[experimental] MnSO4(H2O) (szmikite): unit cell = a = 7.766 Å, b = 7.666 Å, c = 7.12 Å
[experimental] Cs6Sn2Se4(PSe5)2 (triclinic): unit cell = a = 9.899 Å, b = 12.416 Å, c = 7.497 Å
[experimental] W (β): unit cell = a = 5.048 Å
[experimental] TmPO4 (I41/amd, zircon): unit cell = a = 6.847 Å, c = 5.994 Å
[experimental] In (I4/mmm, A6, 296 K): unit cell = a = 3.252 Å
[experimental] Co0.25TiS2 (monoclinic): unit cell = a = 11.78 Å
[experimental] Y6MnGe2S14 (hexagonal): unit cell = a = 9.81 Å
[experimental] FeAsS (arsenopyrite, triclinic): unit cell = a = 5.76 Å, b = 5.69 Å, c = 5.785 Å
[experimental] YbMnO3 (orthorhombic perovskite, Pbnm): unit cell = a = 5.221 Å, b = 5.803 Å, c = 7.305 Å
[experimental] PbO (P4/nmm, litharge (tetragonal, B10)): unit cell = a = 3.973 Å, c = 5.019 Å
[experimental] La0.7Ca0.25Sr0.05MnO3 (powder, orthorhombic perovskite, 298 K): unit cell = a = 5.475 Å, b = 7.746 Å, c = 5.489 Å
[experimental] CsIO4 (orthorhombic): unit cell = a = 5.85 Å, b = 6.026 Å, c = 14.393 Å
[experimental] PbFCl (P4/nmm, matlockite): unit cell = a = 4.11 Å, c = 7.233 Å
[experimental] TiSe2 (P-3m1, CdI2 type): unit cell = a = 3.548 Å, c = 5.998 Å
[experimental] Ba3ZnNb2O9 (P-3m1, 1:2 ordered hexagonal perovskite): unit cell = a = 5.782 Å, c = 7.097 Å
[experimental] ScAlMnO4 (R-3m, (1,1)-type): unit cell = a = 3.26 Å, c = 25.98 Å